Experiments find that NbC0.96 (preferred value) has a Young's modulus of 490 GPa.
Experiment gives Bi2Se3 (film, Se-deficient, Bi-rich, c-axis-oriented film on InP(111)) a Young's modulus of 110.2 GPa.
Experiment gives BN (polycrystal, cubic) a Young's modulus of 794 GPa.
Experiments find that Pd (298 K) has a Young's modulus of 120.62 GPa.